V5Ge3 has no band gap: it is a metal.

The band gap of V2O3 is 0.6 eV.